Reported measurements

composition	bulk modulus (lab-measured) [GPa]
Li (Im-3m, bcc, 78 K)	13